compound & method & unit cell \\
\hline
CaBe2P2O8 (hurlbutite) & experiment & a = 8.306 Å, b = 8.79 Å, c = 7.804 Å \\
Ni49.9Mn28.6Ga21.5 (polycrystal, 7M martensite, as-spun fibre, 263 K) & experiment & a = 4.25 Å, b = 5.53 Å \\